Si by measurement -> spin-orbit splitting of the valence band 50 meV
AlN (P63mc, wurtzite) by measurement -> spin-orbit splitting of the valence band 15 meV
Ge (Fd-3m, diamond, 4 K) by measurement -> spin-orbit splitting of the valence band 295 meV
GaN by measurement -> spin-orbit splitting of the valence band 17 meV
AlN (P63mc, film, wurtzite, from analysis of excitonic transition energies) by measurement -> spin-orbit splitting of the valence band 14 meV
GaSb (cubic) by measurement -> spin-orbit splitting of the valence band 770 meV
ZnS (P63mc, wurtzite) by measurement -> spin-orbit splitting of the valence band 89 meV